Q: What microindentation hardness has been measured for Mo3Si (cubic)?
A: 1310 kgf/mm².

Q: What microindentation hardness has been measured for TiB2 (ceramic, hot-pressed, 30 g load)?
A: 3370 kgf/mm².

Task: give the experimental result for NbC0.97 (polycrystal, approximate value, hot pressed, 8% porosity).
Answer: microindentation hardness 2000 kgf/mm²

Q: What microindentation hardness has been measured for PrSi2?
A: 875 kgf/mm².

Task: give the experimental result for TaC (Fm-3m, B1 (rock salt)).
Answer: microindentation hardness 1800 kgf/mm²

Q: What microindentation hardness has been measured for ThSi2 (I41/amd, Cc (tetragonal, α), 100 g load)?
A: 1120 kgf/mm².

Task: give the experimental result for Zr0.75Y0.4Pr0.1O2.25 (Fm-3m, cubic fluorite).
Answer: microindentation hardness 1230 kgf/mm²

Q: What microindentation hardness has been measured for Cu0.950Sn0.050 (film, electrodeposited, 9.0 wt% Sn)?
A: 201 kgf/mm².

Task: give the experimental result for Si3N4 (hexagonal).
Answer: microindentation hardness 3340 kgf/mm²

Q: What microindentation hardness has been measured for NbC (fcc)?
A: 2400 kgf/mm².

Q: What microindentation hardness has been measured for YSi2 (load 40-50 g)?
A: 804 kgf/mm².

Q: What microindentation hardness has been measured for Sb2S3 (stibnite, natural mineral, mean value)?
A: 77 kgf/mm².